Experimental results

NH4NO3 (at 589 nm, ammonia-niter, orthorhombic, least principal value) | measured | refractive index 1.413